Experiment gives Fe2Y (Fd-3m, MgCu2 type) a unit cell of a = 7.355 Å.

Experiment gives Ca10(PO4)6Cl2 (apatite) a unit cell of a = 9.61 Å.